Reported measurements

- KAlSi2O6 (at 589 nm, leucite, mean of principal indices): refractive index (measured) 1.5
- CaSe (at 589 nm): refractive index (measured) 2.3
- LiGaO2 (at 500 nm, orthorhombic, greatest principal value): refractive index (measured) 1.8
- ZnO (at 4000 nm, along c, 298 K): refractive index (measured) 1.9
- LiTaO3 (at 630 nm, along c, 298 K): refractive index (measured) 2.2
- CdS (at 3000 nm): refractive index (measured) 2.3
- Al2SiO5 (Pnma, at 589 nm, sillimanite, greatest principal value): refractive index (measured) 1.7
- Zn3(PO4)2(H2O)4 (at 589 nm, hopeite, greatest principal value): refractive index (measured) 1.6
- MgO (at about 1-5 um): refractive index (measured) 1.7
- HgO (at 589 nm, montroydite, least principal value): refractive index (measured) 2.4
- NaOH(H2O)2 (at 589 nm, middle principal value): refractive index (measured) 1.5
- CdS (near band gap, long-wavelength side, 300 K): refractive index (measured) 2.5
- Sr0.6Ba0.4Nb2O6 (film, at 632.8 nm, polycrystalline sol-gel film on fused silica): refractive index (measured) 2.3
- Ca(VO)(Si4O10)(H2O)4 (at 589 nm, cavansite, middle principal value): refractive index (measured) 1.5
- KI (nominal over transparency range): refractive index (measured) 1.6
- CaTiO3 (at 589 nm, perovskite, orthorhombic, mean of the principal indices): refractive index (measured) 2.3